Reported measurements

[measured] Mo3Tc (Pm-3n, A15): unit cell = a = 4.934 Å